Reported measurements

compound, source, refractive index
"Au (film, at 1100 nm)", measured, 0.18